Values from experiment

Experiment gives CeRh0.25Pd0.75Sn a Curie-Weiss temperature of 16 K.
Experiment gives Gd3Rh2 (high-temperature phase, unannealed) a Curie-Weiss temperature of 73 K.